Values from experiment

CaO (298 K) | measured | standard entropy 38 J/(mol K)